When Al0.9955Zr0.0045 (polycrystal, rapidly quenched foil, 1.5 wt% Zr, 423 K) is measured, the linear thermal expansion coefficient is 22.41 10⁻⁶/K.

When CsAlSi2O6 (leucite type, cubic, 273 to 463 K) is measured, the linear thermal expansion coefficient is 16 10⁻⁶/K.

Researchers measured V3Si (Pm-3n, polycrystal, A15, mean of three perpendicular directions, textured arc-cast sample, 25.75 at.% Si, 18 K) and found that its linear thermal expansion coefficient is -3.5 10⁻⁶/K.

When Ti5Si3 (298 to 1273 K) is measured, the linear thermal expansion coefficient is 10.5 10⁻⁶/K.

Researchers measured Pu (γ, 473 to 573 K) and found that its linear thermal expansion coefficient is 36 10⁻⁶/K.

Researchers measured LiGaO2 (orthorhombic, along [001]) and found that its linear thermal expansion coefficient is 4 10⁻⁶/K.

Researchers measured Au (273.15 to 873.15 K) and found that its linear thermal expansion coefficient is 15.583 10⁻⁶/K.

When Mn (P4132, β, 273 to 293 K) is measured, the linear thermal expansion coefficient is 24.9 10⁻⁶/K.

When Ge (573 to 923 K) is measured, the linear thermal expansion coefficient is 6.6 10⁻⁶/K.

Researchers measured Sr0.70Gd0.30CoO3 (in air, oxygen-deficient (O3-delta), 1073 to 1273 K) and found that its linear thermal expansion coefficient is 20.4 10⁻⁶/K.

Researchers measured LaSi2 (293 to 843 K) and found that its linear thermal expansion coefficient is 7.8 10⁻⁶/K.

When ZnS is measured, the linear thermal expansion coefficient is 7.8 10⁻⁶/K.

When Si3N4 (ceramic, typical of reaction-bonded and hot-pressed, 298 to 373 K) is measured, the linear thermal expansion coefficient is 1.5 10⁻⁶/K.

When NdBaCo2O5 (P4/mmm, ceramic, includes chemical expansion from oxygen loss, in air, between room temperature and 900 C, oxygen content nominal) is measured, the linear thermal expansion coefficient is 23.1 10⁻⁶/K.

When Gd (average over axes, 293 K) is measured, the linear thermal expansion coefficient is -2 10⁻⁶/K.

Researchers measured Ni2SiO4 (liebenbergite (olivine), Pbnm setting, along b, 298 to 1173 K) and found that its linear thermal expansion coefficient is 11.1 10⁻⁶/K.